{"formula": "GdCo3B2 (P6/mmm, 298 K)", "source": "experimental", "unit cell": "a = 5.059 Å"}
{"formula": "Zn0.98Mn0.02O (P63mc, powder, wurtzite)", "source": "experimental", "unit cell": "a = 3.251 Å, c = 5.206 Å"}
{"formula": "Zr3AlC2 (P63/mmc, 312 MAX phase)", "source": "experimental", "unit cell": "a = 3.333 Å"}
{"formula": "AgCuSe (orthorhombic, phase coexisting with Cu2Se in Ag0.4Cu1.6Se crystal, 373 K)", "source": "experimental", "unit cell": "a = 4.106 Å, b = 20.389 Å, c = 6.295 Å"}